Laboratory data

Experiment gives (NH4)2HPO4 (298 K) a heat capacity of 188 J/(mol K).
Experiment gives Mg2Al4Si5O18 (cordierite, 298 K) a heat capacity of 426 J/(mol K).
Experiments find that Mg (291 K) has a heat capacity of 25.4 J/(mol K).
Experiment gives Si (mean over range, 273 to 373 K) a heat capacity of 19.1 J/(mol K).
Experiments find that Sn (tetragonal, 293 K) has a heat capacity of 26.9 J/(mol K).
Experiments find that AgCl (Fm-3m, rock salt (B1), 298.15 K) has a heat capacity of 52.9 J/(mol K).